Laboratory data

[experimental] Sn (cubic): unit cell = a = 6.504 Å
[experimental] Ba(Zn0.5Os0.5)O3 ((NH4)3FeF6 type): unit cell = a = 8.095 Å
[experimental] K2MnF6 (P63mc, hexagonal): unit cell = a = 5.67 Å
[experimental] Al18B4O33 (A9B2 mullite-type): unit cell = a = 7.694 Å, b = 15.011 Å, c = 5.669 Å